[measured] Cu2O (for In, 873 to 1053 K): activation energy of diffusion = 51.9 kJ/mol